{"formula": "Ba3Ho4O9 (R3)", "source": "lab-measured", "unit cell": "a = 6.098 Å, c = 25.136 Å"}
{"formula": "CsPbF3 (perovskite, high-temperature form)", "source": "lab-measured", "unit cell": "a = 4.81 Å"}
{"formula": "Pd3Pb2 (P63/mmc, Ni2In type)", "source": "lab-measured", "unit cell": "a = 4.465 Å, c = 5.704 Å"}
{"formula": "Nb2O5 (I4/mmm, M, 298 K)", "source": "lab-measured", "unit cell": "c = 3.84 Å"}
{"formula": "CdHg(CNS)4 (I-4)", "source": "lab-measured", "unit cell": "a = 11.46 Å, c = 4.21 Å"}
{"formula": "TbGeAl (DyGeAl type)", "source": "lab-measured", "unit cell": "a = 4.121 Å, b = 10.52 Å, c = 5.831 Å"}
{"formula": "Ag2S (α, body-centred cubic anion lattice, 523 K)", "source": "lab-measured", "unit cell": "a = 4.88 Å"}
{"formula": "InFe2O4 (R-3m, (1,1)-type)", "source": "lab-measured", "unit cell": "a = 3.339 Å"}
{"formula": "Pr3I(SiS4)2 (monoclinic)", "source": "lab-measured", "unit cell": "a = 15.866 Å, b = 7.793 Å, c = 10.812 Å"}
{"formula": "Na0.1K8.57Ba0.04(H2O)19.56Si26.83Al9.31O72 (heulandite (HEU))", "source": "lab-measured", "unit cell": "a = 17.767 Å, b = 17.958 Å, c = 7.431 Å"}
{"formula": "Ti0.75Ga0.25 (annealed at 1270 C for 3 h)", "source": "lab-measured", "unit cell": "c = 4.629 Å"}
{"formula": "La2O3 (Ia-3, cubic)", "source": "lab-measured", "unit cell": "a = 11.327 Å"}
{"formula": "CuAg7HgPb7Sb24S48 (andreadiniite)", "source": "lab-measured", "unit cell": "b = 17.026 Å"}
{"formula": "Mg2BN2Cl (powder, orthorhombic)", "source": "lab-measured", "unit cell": "a = 6.614 Å, b = 9.766 Å, c = 10.6 Å"}
{"formula": "PbSiO3 (alamosite)", "source": "lab-measured", "unit cell": "a = 11.28 Å, b = 7.03 Å, c = 13.06 Å"}
{"formula": "Pt3Pb (Pm-3m, L1_2)", "source": "lab-measured", "unit cell": "a = 4.058 Å"}